Rb (heat of atomization at 25 C, 298 K) was studied experimentally, and its cohesive energy equals 20.51 kcal/mol.
As measured, Zr (P63/mmc, hcp, heat of sublimation) is found to have a cohesive energy of 146 kcal/mol.
Ni (heat of sublimation, 298 K) was studied experimentally, and its cohesive energy equals 101 kcal/mol.
As measured, Ne (solid) is found to have a cohesive energy of 0.46 kcal/mol.